Reported measurements

- Y4(SiO4)3 (at 589 nm, middle principal value): refractive index (experimental) 1.8